## Si ((111) face, type B epitaxial NiSi2, with NiSi2)
Experimental results
Schottky barrier for holes: 0.34 eV

## InP (film, Mg-doped p-type, evaporated Au, with Au)
Experimental results
Schottky barrier for holes: 1 eV

## Si (p-type, with Pd2Si)
Experimental results
Schottky barrier for holes: 0.337 eV

## Si ((100) face, p-type, H-terminated surface, annealed at 580 C, interface silicided, with Hf)
Experimental results
Schottky barrier for holes: 0.51 eV

## SiC (p-type, CVD WC, with WC)
Experimental results
Schottky barrier for holes: 1.81 eV

## Si (p-type, with Al)
Experimental results
Schottky barrier for holes: 0.58 eV

## Si (p-type, chemically prepared surface, with Au, 300 K)
Experimental results
Schottky barrier for holes: 0.25 eV

## C (diamond, with Au, 300 K)
Experimental results
Schottky barrier for holes: 1.71 eV

## GaP ((-1-1-1) face, p-type, chemically etched surface, with Al, 300 K)
Experimental results
Schottky barrier for holes: 1.15 eV

## InP (with Au)
Experimental results
Schottky barrier for holes: 0.85 eV

## InP (p-type, in hydrogen atmosphere, with Ru)
Experimental results
Schottky barrier for holes: 0.85 eV

## Si (p-type Si, not corrected for image force, with Tb)
Experimental results
Schottky barrier for holes: 0.65 eV